Experimental results

compound, source, hyperfine field [kOe]
"CaTi0.20Fe0.80O2.60 (octahedral O2 site, for Fe, 4.2 K)", experimental, 514
"KFe(Fe(CN)6) (soluble Prussian blue, high-spin Fe3+ site, for Fe, 1.6 K)", experimental, 536